Experimental results

Measurements on Hf (P63/mmc, hcp, approximate, commercially pure metal, 294 K) yield a Young's modulus of 138 GPa. By experiment, one obtains for Ti2AlN (film, magnetron-sputtered film, indentation depth up to 100 nm) a Young's modulus of 243.14 GPa. Measurements on Zn (commercial metal) yield a Young's modulus of 106 GPa. Measurements on Mo (fibre or wire) yield a Young's modulus of 364 GPa. By experiment, one obtains for Ru a Young's modulus of 412 GPa. By experiment, one obtains for SiC (ceramic, hot pressed, zero porosity) a Young's modulus of 420 GPa. By experiment, one obtains for Ag (approximate value) a Young's modulus of 75 GPa. By experiment, one obtains for BeO (ceramic, 1273 K) a Young's modulus of 226 GPa.